Experimental results

When HgO (298 K) is measured, the formation enthalpy is -90 kJ/mol.

Researchers measured Ni2SiO4 (Pnma, olivine, 298.15 K) and found that its formation enthalpy is -1410 kJ/mol.

Researchers measured HgO (red, 298 K) and found that its formation enthalpy is -91 kJ/mol.

Researchers measured MgCl2(H2O)6 (monoclinic, 298 K) and found that its formation enthalpy is -2500 kJ/mol.

Researchers measured CaCO3 (aragonite, 298.15 K) and found that its formation enthalpy is -1210 kJ/mol.

When CaF2 (fluorite, 298 K) is measured, the formation enthalpy is -1220 kJ/mol.

When Al2O3 (298 K) is measured, the formation enthalpy is -1670 kJ/mol.

When DyI3 (298 K) is measured, the formation enthalpy is -602 kJ/mol.